By experiment, one obtains for GaN (film, acceptor, optical depth, weak Mg doping, low temperature, for Mg) a defect level above the valence band of 265 meV.

Measurements on In0.09Ga0.91N (film, acceptor, from fit to hole concentration, for Mg) yield a defect level above the valence band of 204 meV.

Measurements on ZnSe (acceptor, for P) yield a defect level above the valence band of 85 meV.

Measurements on CdS (acceptor, for As) yield a defect level above the valence band of 750 meV.

By experiment, one obtains for GaAs (acceptor, As site, assignment uncertain, for Sn) a defect level above the valence band of 171 meV.

By experiment, one obtains for ZnO (acceptor, P on O site, for P) a defect level above the valence band of 130 meV.

Measurements on GaAs (deep level, one of two listed, for Co) yield a defect level above the valence band of 160 meV.

By experiment, one obtains for SiC (acceptor, for Al) a defect level above the valence band of 191 meV.

Measurements on GaAs (double acceptor, first ionisation, Ga on As site, for Ga antisite) yield a defect level above the valence band of 78 meV.

By experiment, one obtains for ZnSe (shallow acceptor, for N) a defect level above the valence band of 110 meV.

Measurements on GaP (for Cu) yield a defect level above the valence band of 700 meV.

Measurements on GaAs (acceptor, approximate value, carbon assignment probable, for C) yield a defect level above the valence band of 26 meV.

By experiment, one obtains for Al0.8Ga0.2As (shallow acceptor, for Zn) a defect level above the valence band of 56 meV.

By experiment, one obtains for SiC (4H, acceptor, average, for B) a defect level above the valence band of 330 meV.

By experiment, one obtains for Ge (acceptor, ground state, for Ga) a defect level above the valence band of 10.97 meV.

By experiment, one obtains for GaN (film, 4e+17 carriers per cm³, acceptor, NA 3.5e19, ND 9.5e17 cm-3, for Mg) a defect level above the valence band of 180 meV.

By experiment, one obtains for Hg0.784Cd0.216Te (film, acceptor, MOCVD sample, for Hg vacancy) a defect level above the valence band of 12 meV.

By experiment, one obtains for SiC (P63mc, 6H, shallow acceptor, Si site, for B) a defect level above the valence band of 350 meV.

Measurements on GaAs (double acceptor, neutral state (0/-), As site, tentative attribution, for Ga antisite) yield a defect level above the valence band of 78 meV.

By experiment, one obtains for GaAs (acceptor, Ga site, for Mn) a defect level above the valence band of 113 meV.

By experiment, one obtains for In0.12Ga0.88As (acceptor, thick unstrained layer, for C) a defect level above the valence band of 24 meV.

Measurements on Ge (acceptor, for In) yield a defect level above the valence band of 11.6 meV.

Measurements on GaAs (acceptor, for C) yield a defect level above the valence band of 27.1 meV.

By experiment, one obtains for Ge (upper of two levels, for Cr) a defect level above the valence band of 120 meV.

By experiment, one obtains for InSb (F-43m, zincblende, acceptor, for Zn) a defect level above the valence band of 9.86 meV.

By experiment, one obtains for Ga0.47In0.53As (acceptor, for Zn) a defect level above the valence band of 22 meV.

Measurements on InP (acceptor, P site, for C, 1.8 K) yield a defect level above the valence band of 41.3 meV.

By experiment, one obtains for ZnO (deep acceptor, from zero-phonon energy derived with Huang-Rhys factor, for Na) a defect level above the valence band of 580 meV.

By experiment, one obtains for In0.53Ga0.47As (acceptor, for Si) a defect level above the valence band of 33 meV.

By experiment, one obtains for CuInSe2 (I-42d, chalcopyrite, acceptor, for Cu on In antisite) a defect level above the valence band of 100 meV.

By experiment, one obtains for ZnSe (acceptor, for N) a defect level above the valence band of 120 meV.

By experiment, one obtains for ZnO (acceptor, Zn site, for Li) a defect level above the valence band of 300 meV.